Values from experiment

composition, source, monoclinic angle β [°]
Pb7As9S20 (rathite I), measured, 99
Sr(NH2BH3)2 (monoclinic), measured, 94.392